Reported measurements

FeS2 (Pa-3, pyrite, printed as specific gravity) by measurement -> density 5.02 g/cm³
TlI (specific gravity) by measurement -> density 7.09 g/cm³
SiO2 (quartz, approximate, 298 K) by measurement -> density 2.65 g/cm³
U2V2O11 (monoclinic, experimental density) by measurement -> density 5.6 g/cm³
Cu8(Si4O11)2(OH)4(H2O) (Pbcn, plancheite, calculated from unit cell) by measurement -> density 3.85 g/cm³
K2NaZnB5O10 (C2/c, X-ray density) by measurement -> density 2.663 g/cm³
YNbO4 (fergusonite, tetragonal, natural mineral) by measurement -> density 5.7 g/cm³
CdSnO3 (perovskite type) by measurement -> density 7.615 g/cm³
(NH4)2PdBr4 by measurement -> density 3.4 g/cm³
Mo2C by measurement -> density 9.17 g/cm³
AlN (hexagonal, 298 K) by measurement -> density 3.26 g/cm³
LiBO2(H2O)2 (298 K) by measurement -> density 1.8 g/cm³